formula, source, work function [eV]
"Cu (Fm-3m, fcc)", measured, 4.4